Measured properties

[experimental] Rh (α (cubic)): unit cell = a = 3.803 Å
[experimental] GdMo2Al4 (I4/mmm, YbMo2Al4 type): unit cell = a = 6.78 Å, c = 5.331 Å
[experimental] KTcO4 (I41/a, scheelite): unit cell = a = 5.654 Å
[experimental] Al2FeO4 (cubic): unit cell = a = 8.135 Å
[experimental] Yb2Ni2Al (Mo2NiB2 type): unit cell = b = 8.314 Å, c = 4.087 Å
[experimental] MnNb2O6 (columbite): unit cell = c = 5.075 Å
[experimental] MgSiO3 (enstatite): unit cell = a = 18.18 Å, b = 8.82 Å, c = 5.2 Å
[experimental] YbPt2 (Fd-3m, MgCu2 type (C15)): unit cell = a = 7.546 Å
[experimental] TbNiAl0.2In0.8 (powder, 300 K): unit cell = a = 7.36 Å, c = 3.78 Å
[experimental] Ni2SiO4 (olivine, 297 K): unit cell = a = 4.727 Å, b = 10.118 Å, c = 5.91 Å
[experimental] CaCO3 (aragonite, Pmcn setting): unit cell = a = 4.961 Å, b = 7.967 Å, c = 5.741 Å
[experimental] Sr2Cs3(P4O12)(PO3)3: unit cell = a = 6.922 Å, b = 8.055 Å, c = 21.97 Å
[experimental] Ca0.01WO3 (orthorhombic perovskite tungsten bronze): unit cell = a = 7.489 Å, b = 7.351 Å, c = 3.853 Å
[experimental] NaNbO3 (monoclinic, pseudocubic subcell, 2a.2b.2c superstructure): unit cell = a = 3.915 Å, b = 3.88 Å, c = 3.915 Å
[experimental] MoC0.67 (P63/mmc, α-MoC1-x (η), hexagonal): unit cell = a = 3.01 Å, c = 14.63 Å
[experimental] SrLaGaO4 (I4/mmm, K2NiF4 type): unit cell = a = 3.852 Å, c = 12.68 Å